For ScPt2, the band gap is zero. With a band gap of approximately 1.68 eV, HgSb4S8 is a semiconductor.